Values from experiment

By experiment, one obtains for Y3Al5O12 (Ia-3d, along [110], 300 K) a longitudinal speed of sound of 8.6016 km/s.

By experiment, one obtains for CsI (Pm-3m, polycrystal, CsCl structure, derived from elastic constants and density, VRH average) a longitudinal speed of sound of 2.212 km/s.

By experiment, one obtains for CaCO3 (calcite) a longitudinal speed of sound of 6.403 km/s.

Measurements on C (Fd-3m, diamond, along [100]) yield a longitudinal speed of sound of 18 km/s.

Measurements on Pb5(GeO4)(VO4)2 (hexagonal, along c, 293 K) yield a longitudinal speed of sound of 3.427 km/s.

By experiment, one obtains for MgO (along [110], 296 K) a longitudinal speed of sound of 9.9067 km/s.

By experiment, one obtains for LiNbO3 (Y-cut, along Y) a longitudinal speed of sound of 6.88 km/s.

By experiment, one obtains for Fe2.22Mg0.39Ca0.21Mn0.18Al2Si3O12 (Ia-3d, polycrystal, garnet, Hill average from single-crystal data) a longitudinal speed of sound of 8.22 km/s.

Measurements on Mg1.86Fe0.14SiO4 (olivine, natural crystal, Fo93) yield a longitudinal speed of sound of 8.42 km/s.

By experiment, one obtains for TiB2 (ceramic, hot pressed, 98.9% TiB2, 1% void fraction) a longitudinal speed of sound of 11.23 km/s.

By experiment, one obtains for Y3Fe5O12 (along [100]) a longitudinal speed of sound of 7.21 km/s.

Measurements on Zn (298 K) yield a longitudinal speed of sound of 4.21 km/s.

Measurements on MgO (isotropic average from single-crystal moduli, 1000 K) yield a longitudinal speed of sound of 9.33 km/s.

By experiment, one obtains for Na2CoGeO4 (along c) a longitudinal speed of sound of 5.43 km/s.

By experiment, one obtains for Mg1.8Fe0.2SiO4 (Pnma, polycrystal, olivine structure, bulk density 3.270 g/cm3) a longitudinal speed of sound of 8.23 km/s.

Measurements on HIO3 (α, along [001]) yield a longitudinal speed of sound of 2.44 km/s.

Measurements on Be (hexagonal, along [100], 293 K) yield a longitudinal speed of sound of 12.25 km/s.

Measurements on La yield a longitudinal speed of sound of 2.69 km/s.

By experiment, one obtains for Pb a longitudinal speed of sound of 2.047 km/s.

By experiment, one obtains for Na (cubic, 0 K) a longitudinal speed of sound of 3.181 km/s.

Measurements on NaCl (Fm-3m, halite) yield a longitudinal speed of sound of 4.55 km/s.

Measurements on Mg2SiO4 (Pnma, polycrystal, α (olivine), 298 K) yield a longitudinal speed of sound of 8.546 km/s.

Measurements on NaCl (rock salt, X direction, along [100]) yield a longitudinal speed of sound of 4.78 km/s.

Measurements on Be2B (ceramic) yield a longitudinal speed of sound of 12 km/s.